Experimental results

## GdRu2 (P63/mmc, C14)
Measured results
saturation moment per atom: 2.12 μB

## ErOs2 (P63/mmc, MgZn2 type, 0 K)
Measured results
saturation moment per atom: 1.8 μB

## Fe (film, 5 nm thick epitaxial film, Au capped, 4 K)
Measured results
saturation moment per atom: 2.05 μB

## CrO2 (rutile)
Measured results
saturation moment per atom: 0.667 μB

## Ba2Cu2Fe12O22 (Y-type hexaferrite)
Measured results
saturation moment per atom: 0.187 μB

## Ni0.963Si0.037 (extrapolated to 0 K)
Measured results
saturation moment per atom: 0.48 μB

## MgAlFeO4 (spinel)
Measured results
saturation moment per atom: 0.043 μB

## MnCr2O4 (spinel, at 10 kOe, 4.2 K)
Measured results
saturation moment per atom: 0.171 μB

## Co2VSn (Fm-3m, L2_1)
Measured results
saturation moment per atom: 0.3 μB

## URhGe (orthorhombic, ordered moment)
Measured results
saturation moment per atom: 0.14 μB

## BiMnO3 (film, perovskite, epitaxial film)
Measured results
saturation moment per atom: 0.44 μB

## Co2MnGe (Heusler)
Measured results
saturation moment per atom: 1.23 μB

## Ti9Fe2Ru18B8 (at 7 T, 5 K)
Measured results
saturation moment per atom: 0.0324 μB

## MnCr2O4 (spinel)
Measured results
saturation moment per atom: 0.166 μB

## GdCo4B (4.2 K)
Measured results
saturation moment per atom: 0.542 μB

## MnCoGe (Pnma, TiNiSi type)
Measured results
saturation moment per atom: 1.29 μB

## Fe0.929Al0.071 (extrapolated to 0 K)
Measured results
saturation moment per atom: 2.05 μB

## La0.79Ca0.21MnO3 (ceramic, at 4000 Oe, 5 K)
Measured results
saturation moment per atom: 0.742 μB

## MnCr2S2Se2 (Fd-3m, spinel, extrapolated to zero field, 1.5 K)
Measured results
saturation moment per atom: 0.369 μB

## Fe3Pt (Pm-3m, Cu3Au (L1_2) type, ordered, extrapolated to 0 K, 0 K)
Measured results
saturation moment per atom: 2.2 μB

## DyCo3B2 (in 15 T field, 4.2 K)
Measured results
saturation moment per atom: 1.44 μB

## Co2TiSn (Fm-3m, L2_1 Heusler)
Measured results
saturation moment per atom: 0.5 μB

## DyOs2 (P63/mmc, MgZn2 type, 0 K)
Measured results
saturation moment per atom: 2.23 μB

## TmFe10Cr2 (I4/mmm, ThMn12 type, 293 K)
Measured results
saturation moment per atom: 0.846 μB